compound & method & Curie-Weiss temperature [K] \\
\hline
MnTiO3 (I) & experiment & -219 \\